Values from experiment

Experiments find that CuRh2S4 has a superconducting temperature of 4.8 K. Experiment gives V3Si (approximate) a superconducting temperature of 17.1 K. Experiment gives LaOs2 (Laves phase) a superconducting temperature of 6.5 K. Experiments find that BaPb0.75Bi0.25O3 (approximate, maximum of the solid solution series) has a superconducting temperature of 12 K. Experiment gives FeSe0.97 (P4/nmm, PbO-type tetragonal) a superconducting temperature of 8 K. Experiment gives Tl0.5Pb0.5Sr2CuO5 (approximate maximum value) a superconducting temperature of 40 K. Experiments find that Sc3CoC4 (onset) has a superconducting temperature of 4.5 K. Experiment gives Bi (amorphous, film, vapour quenched onto cryogenic substrate) a superconducting temperature of 6 K. Experiment gives (Gd0.6667Ce0.3333)4(La0.3333Ba0.6667)4Cu6O17.5 (tetragonal, minor BaCeO3 impurity) a superconducting temperature of 30 K. Experiments find that HgBa2Ca2Cu3O8 (at ambient pressure) has a superconducting temperature of 133 K. Experiments find that K0.9Bi0.1BiO3 (cubic perovskite) has a superconducting temperature of 10.2 K. Experiments find that HgBa2Ca2Cu3O8 (Hg-1223, maximum observed, ambient pressure) has a superconducting temperature of 133 K. Experiment gives CuS (covellite) a superconducting temperature of 1.63 K. Experiments find that TlBa2CaCu2O6.5 (Tl1212, onset) has a superconducting temperature of 85 K. Experiments find that Cu0.5C0.5Ba2Ca3Cu4O11 ((Cu,C)-1234, synthesised at high pressure) has a superconducting temperature of 117 K. Experiments find that Hg0.7Pb0.3Ba2Ca2Cu3O8 (polycrystal, (Hg,Pb)-1223, oxygen excess delta not specified; about 60% superconducting volume fraction) has a superconducting temperature of 132 K.